Measured properties

composition & method & diffusion coefficient [cm²/s] \\
\hline
CoAl2O4 (Fd-3m, spinel, in equilibrium with Al2O3, for Co, 1473 K) & experiment & 2.5e-11 \\
SiC (effective, fast branch, for B, 2573 K) & experiment & 4e-10 \\
SiO2 (amorphous, film, thermal oxide, approximate, depends on impurity concentration, for Ga, 1373 K) & experiment & 5.3e-11 \\
Ta (α, for H, 298 K) & experiment & 1.3e-06 \\
Cu0.951Sn0.049 (polycrystal, for Sn, 1089 K) & experiment & 2.6e-09 \\
Ni (Fm-3m, fcc, for Ni, 1273 K) & experiment & 1.5e-12 \\
Ge (for Ge, 1123 K) & experiment & 5e-13 \\
Li0.9Ni0.5Mn0.2Co0.3O2 (layered, approximate, for Li, 298 K) & experiment & 5e-10 \\